formula, source, linear thermal expansion coefficient [10⁻⁶/K]
"CaCO3 (R-3c, calcite, along c, 298 K)", measured, 23.8
Ti5Si3 (along c), measured, 16.62
"SiC (ceramic, α, sintered, 298 to 873 K)", measured, 4.27
TbB6 (293 to 1073 K), measured, 7.8
"YBa2Cu3O7 (orthorhombic, along b)", measured, 9
"Al2O3 (ceramic, 99.5% alumina, 298 K)", measured, 6.5
"NbC (Fm-3m, NaCl type)", measured, 6.6
"LaNb0.8Ta0.2O4 (C2/c, fergusonite, from unit cell expansion, 298 to 943 K)", measured, 15.7